CdMoTeO6
Band-gap energy: 3.59 eV

Hg3Te2UCl6
Band-gap energy: 2.6 eV

K2Cd3Te4
Band-gap energy: 2.26 eV

PtTe
Band-gap energy: 0 eV

AgTe
Band-gap energy: 0.73 eV

NdTe2
Band-gap energy: 0.48 eV